Reported measurements

formula	solid solubility (measured) [per cm³]
InAs (for Zn, 973 K)	1.2e+20